When CrBr3 (bulk) is measured, the magnetic order is ferromagnetic.
Researchers measured ErBa2Cu3O7 (Er sublattice, moments along b) and found that its magnetic order is antiferromagnetic.
Researchers measured NaCrS2 (ferromagnetic Cr layers coupled antiferromagnetically) and found that its magnetic order is antiferromagnetic.
When SrCoO3 (perovskite) is measured, the magnetic order is ferromagnetic.
Researchers measured BaCo2Si2O7 (non-collinear, weak ferromagnetic moment along c) and found that its magnetic order is antiferromagnetic.
Researchers measured Ce0.87La0.13Ru2Si2 and found that its magnetic order is antiferromagnetic.
When LaSrCrO4 is measured, the magnetic order is antiferromagnetic.
When MnF3 is measured, the magnetic order is antiferromagnetic.
Researchers measured MnBr2 (ferromagnetic Mn layers coupled antiferromagnetically, zero applied field) and found that its magnetic order is antiferromagnetic.
Researchers measured CoO (rocksalt, spins ferromagnetic in (111) planes, adjacent planes antiparallel) and found that its magnetic order is antiferromagnetic.
When MnN (θ, tetragonally distorted rocksalt, AF-I type, collinear) is measured, the magnetic order is antiferromagnetic.
Researchers measured Gd2Ni2Mg and found that its magnetic order is antiferromagnetic.
When CoO (fcc Co lattice) is measured, the magnetic order is antiferromagnetic.
Researchers measured La2CuO4 (orthorhombic, undoped, stoichiometric) and found that its magnetic order is antiferromagnetic.
When La2NiMnO6 (ordered double perovskite) is measured, the magnetic order is ferromagnetic.
When TbCo4B (2 K) is measured, the magnetic order is ferrimagnetic.